Values from experiment

composition & method & hole mass [m_e] \\
\hline
P (black phosphorus, cyclotron mass, field perpendicular to ac plane, 1.3-3.2 meV) & experiment & 0.222 \\
CuO (polycrystal, monoclinic, polaron mass, photoexcited holes, 35 GHz, 4.2 K) & experiment & 0.5 \\
Si (Fd-3m, diamond, heavy holes) & experiment & 0.55 \\
Si (split-off) & experiment & 0.29 \\
ZnTe (heavy holes, 298 K) & experiment & 0.45 \\
Si (conductivity) & experiment & 0.36 \\
GaAs (average weighted mass) & experiment & 0.45 \\
Ge (heavy holes) & experiment & 0.29 \\
GaAs (heavy holes, 2 to 77 K) & experiment & 0.45 \\
InSb (F-43m, zincblende, light holes) & experiment & 0.018 \\
Ge (averaged value) & experiment & 0.37 \\
PbTe (Fm-3m, 3e+18 carriers per cm³, rock-salt, p-type, lighter mass of anisotropic L-point ellipsoid, low temperature) & experiment & 0.036 \\